[lab-measured] Ti2AlN (211 MAX phase, 298 K): thermal conductivity = 34 W/(m K)
[lab-measured] MgCl2 (373 K): thermal conductivity = 1.817 W/(m K)
[lab-measured] C (graphite, 773 K): thermal conductivity = 94.1 W/(m K)
[lab-measured] Nd2Zr2O7 (ceramic, pyrochlore, approximate value, 673 K): thermal conductivity = 1.37 W/(m K)
[lab-measured] UO2 (300 K): thermal conductivity = 10.05 W/(m K)
[lab-measured] SiO2 (amorphous, 100 K): thermal conductivity = 0.684 W/(m K)
[lab-measured] Ta (508 um diameter fiber): thermal conductivity = 55 W/(m K)
[lab-measured] MgO (1273 K): thermal conductivity = 8.36 W/(m K)
[lab-measured] ZrC0.94 (ceramic, 4.3% porosity, 2000 K): thermal conductivity = 22 W/(m K)
[lab-measured] H2O (ice, 223 K): thermal conductivity = 2.78 W/(m K)
[lab-measured] Si3N4 (crystalline): thermal conductivity = 28 W/(m K)
[lab-measured] Au0.504Ag0.496 (77 K): thermal conductivity = 24 W/(m K)